By experiment, one obtains for InP (B along [111], p-type, light holes) a hole mass of 0.12 m_e. By experiment, one obtains for AgBr (Fm-3m, rocksalt, polaron mass, L point, longitudinal) a hole mass of 1.71 m_e.